compound, source, refractive index
Na2CO3 (powder), measured, 1.5
"Rb2Fe(SO4)2(H2O)6 (at 687 nm, middle principal value)", measured, 1.5
CdTe (at 1000 nm), measured, 2.8
"AgCl (at 589 nm, chlorargyrite)", measured, 2.1
"As2S3 (amorphous, at 589 nm, glass)", measured, 2.6
"BaB2O4 (at 1014 nm, β, along c)", measured, 1.5
"KH2PO4 (I-42d, at 1014 nm, tetragonal, along c)", measured, 1.5
"KCl (at 20400 nm, 293 K)", measured, 1.4
"ZnAl2(PO4)2(OH)2(H2O)3 (at 589 nm, kleemanite, greatest principal value)", measured, 1.6
"GaAs (at 1150 nm, cubic (-43m))", measured, 3.4
"Mg3.36Fe3.64Si8O22F2 (at 589 nm, cummingtonite, monoclinic, middle principal value)", measured, 1.6
"C (Fd-3m, at 535 nm, diamond)", measured, 2.4